Experimental results

- Tm2O3 (for Tm): effective paramagnetic moment (experimental) 7.39 μB
- YbFe4P12 (Im-3, polycrystal, filled skutterudite, Curie-Weiss fit above 70 K, per formula unit, for Yb): effective paramagnetic moment (experimental) 3.58 μB
- V2S3 (monoclinic, Curie-Weiss, for V): effective paramagnetic moment (experimental) 2.8 μB
- Lu0.976Ho0.024Ni2B2C (Curie-Weiss fit above 250 K, for Ho, in the basal plane): effective paramagnetic moment (experimental) 10.63 μB
- TmN (Fm-3m, NaCl type, for Tm): effective paramagnetic moment (experimental) 7.32 μB
- U(SO4)2 (for U): effective paramagnetic moment (experimental) 3.2 μB
- ReF6 (temperature-independent term subtracted, for Re, 14 to 296 K): effective paramagnetic moment (experimental) 0.25 μB
- Er3Ni7B2 (for Er): effective paramagnetic moment (experimental) 9.52 μB
- TbRhSi3 (for Tb): effective paramagnetic moment (experimental) 9.95 μB
- CsVCl3 (at liquid nitrogen temperature, temperature-dependent, for V, 77 K): effective paramagnetic moment (experimental) 0.94 μB
- Nd2S3 (α, for Nd, 298 K): effective paramagnetic moment (experimental) 3.31 μB
- HoGa2 (P6/mmm, AlB2 type, for Ho): effective paramagnetic moment (experimental) 10.7 μB
- KVF3 (Pm-3m, cubic perovskite, temperature-dependent, magnetic exchange, for V, 77 K): effective paramagnetic moment (experimental) 2.16 μB
- FeBr2 (CdI2 type, for Fe): effective paramagnetic moment (experimental) 5.62 μB
- Co2VSn (Fm-3m, L2_1, for Co): effective paramagnetic moment (experimental) 1.5 μB
- FeCl2 (Curie-Weiss fit above about 100 K, for Fe): effective paramagnetic moment (experimental) 5.38 μB
- YbAl3 (nonlinear inverse susceptibility, variable valency, for Yb): effective paramagnetic moment (experimental) 4.62 μB
- Cs2CoCl4 (high spin, for Co, 80 K): effective paramagnetic moment (experimental) 4.5 μB
- MnGa4 (for Mn, 483 to 678 K): effective paramagnetic moment (experimental) 1.35 μB
- YCo4B (mean over Co sites, above Curie temperature, for Co): effective paramagnetic moment (experimental) 2.2 μB
- Y3Ni13B2 (for Ni): effective paramagnetic moment (experimental) 0.71 μB
- MnF2 (for Mn): effective paramagnetic moment (experimental) 5.91 μB
- CeOFeAs (for Ce): effective paramagnetic moment (experimental) 2.43 μB
- CsCrCl3(H2O)2 (for Cr, 295 K): effective paramagnetic moment (experimental) 4.61 μB